Values from experiment

## InSb (acceptor, second level (doubly ionized), for Ag)
Lab-measured results
defect level above the valence band: 50 meV

## GaAs (acceptor, one of two levels, for Co)
Lab-measured results
defect level above the valence band: 560 meV